Values from experiment

When CaSiO3 (pseudowollastonite, four-layer polytype) is measured, the unit cell is a = 6.84 Å, b = 11.87 Å, c = 19.63 Å.

When BaMo6S8 (R-3, powder, Chevrel phase, rhombohedral, 295 K) is measured, the unit cell is a = 9.3 Å, c = 11.77 Å.

Researchers measured YBa2Cu2.91Co0.09O7.05 (tetragonal 1-2-3) and found that its unit cell is a = 3.86 Å, c = 11.68 Å.

Researchers measured CdCl2 (R-3m, C19) and found that its unit cell is a = 3.86 Å, c = 17.5 Å.

Researchers measured LiCd (cubic) and found that its unit cell is a = 6.7 Å.

When KPO3 (orthorhombic, high-temperature phase) is measured, the unit cell is a = 12.94 Å, b = 4.53 Å, c = 5.93 Å.

When K2H2P2O7 is measured, the unit cell is a = 7 Å, b = 8.92 Å, c = 6.58 Å.

Researchers measured Gd2Zr2O7 (Fd-3m, powder, pyrochlore) and found that its unit cell is a = 10.5 Å.

When Ni3Nb (δ (orthorhombic)) is measured, the unit cell is b = 4.22 Å, c = 4.54 Å.

Researchers measured CdEr2S4 (Fd-3m, spinel) and found that its unit cell is a = 11.1 Å.

Researchers measured Tl4SnSe4 (monoclinic) and found that its unit cell is a = 8.48 Å, b = 8.41 Å, c = 15.8 Å.

When Ag2HgSnSe4 (orthorhombic) is measured, the unit cell is b = 7.31 Å.

Researchers measured Cu3SbS4 (F-43m, film, disordered zinc-blende) and found that its unit cell is a = 5.28 Å.

Researchers measured SrAlF4(OH)(H2O) (acuminite) and found that its unit cell is a = 13.22 Å, b = 5.17 Å, c = 14.25 Å.

When Ni3Sn2 (P63/mmc, B8, approximate composition) is measured, the unit cell is a = 4.08 Å, c = 5.18 Å.

When Pb3(SeO3)Cl4(H2O) (orlandiite, triclinic) is measured, the unit cell is c = 9.24 Å.

When ScAs (Fm-3m, NaCl type) is measured, the unit cell is a = 5.48 Å.

When IrSb3 (Im-3, polycrystal, skutterudite) is measured, the unit cell is a = 9.25 Å.

When FePO4(H2O)2 (phosphosiderite, P21/n setting) is measured, the unit cell is a = 5.3 Å, b = 9.77 Å, c = 8.73 Å.

When AlB2 (AlB2 type) is measured, the unit cell is a = 3 Å, c = 3.24 Å.

When CaF2 (cubic cell edge, two-digit value) is measured, the unit cell is a = 5.4 Å.

When K2PtBr6 (Fm-3m, K2PtCl6 type) is measured, the unit cell is a = 10.29 Å.

When Li1.22Ag0.78ZnSnS4 (orthorhombic) is measured, the unit cell is a = 8.07 Å, b = 6.76 Å, c = 6.48 Å.

When Er (P63/mmc, hcp) is measured, the unit cell is a = 3.53 Å, c = 5.59 Å.